{"formula": "Li2Cr2O7(H2O)2 (C2/c)", "source": "measured", "density [g/cm³]": 2.27}
{"formula": "(CdSO4)3(H2O)8 (monoclinic)", "source": "measured", "density [g/cm³]": 3.08}